Experimental results

As measured, Hf (hexagonal) is found to have a unit cell of a = 3.19 Å.
Sr6C60 (Im-3, bcc) was studied experimentally, and its unit cell equals a = 10.97 Å.
Ca5Cd5F2(PO4)6 (H5_7 type) was studied experimentally, and its unit cell equals c = 6.72 Å.
Fe3B0.8C0.2 (cementite type) was studied experimentally, and its unit cell equals a = 5.41 Å, b = 6.67 Å, c = 4.45 Å.